Measurements on BaFe2Se3 (powder, for Fe, 4.2 K) yield a quadrupole splitting of 0.96 mm/s.
Measurements on NiFeF5(H2O)2 (powder, inverse weberite, Fe3+ site, paramagnetic range, for Fe) yield a quadrupole splitting of 0.57 mm/s.
Measurements on FeOOH (γ (lepidochrocite), octahedral Fe3+, for Fe, 298 K) yield a quadrupole splitting of 0.55 mm/s.
By experiment, one obtains for CsFeF4 (α, magnetically ordered state, from Zeeman lines, for Fe, 78 K) a quadrupole splitting of 1.58 mm/s.